Si (donor, pair axis <111>, for Cr-Al pair) | measured | defect level above the valence band 0.45 eV